When Cu1.12Ag0.81Pb0.27Bi5.35S9 (makovickyite) is measured, the unit cell is a = 13.37 Å, b = 4.05 Å, c = 14.71 Å.
When PrH2 (Fm-3m, β (fluorite), 300 K) is measured, the unit cell is a = 5.518 Å.
When Li (α, hP2, phase stable below 72 K) is measured, the unit cell is a = 3.111 Å.
When (NO)3Nd2(NO3)9 (P4132) is measured, the unit cell is a = 13.513 Å.